Experimental results

composition	Debye temperature (experimental) [K]
HBr (solid, for 0 to 14.5 K, calorimetric)	92
Fe	467
CaWO4 (tetragonal, Hill average of measured adiabatic single-crystal elastic constants, elastic, 293 K)	349.5
Fe9(PO4)O8 (from Mössbauer area, 232-850 K, diffraction)	326